- C (diamond, type IIb, 473 K): thermal conductivity (experimental) 780 W/(m K)
- GaN (approximate; semi-insulating ammonothermal, compensated, impurities about 2e18 cm-3, 298 K): thermal conductivity (experimental) 230 W/(m K)
- Ag0.8Pd0.2: thermal conductivity (experimental) 92 W/(m K)
- Zn0.97Ni0.03O (P63mc, wurtzite, made by precipitation, 973 K): thermal conductivity (experimental) 8 W/(m K)
- YB4 (ceramic, sintered, 22-30% porous, corrected to zero porosity, 298 K): thermal conductivity (experimental) 29.16 W/(m K)
- Cs2UO4 (ceramic, corrected to full density from 77-79% dense, 800 K): thermal conductivity (experimental) 1.4 W/(m K)
- CaCO3 (R-3c, calcite, along c, 323 K): thermal conductivity (experimental) 3.4 W/(m K)
- Pb (73 K): thermal conductivity (experimental) 41 W/(m K)